Reported measurements

## Al (700 K)
Measured results
bulk modulus: 63.26 GPa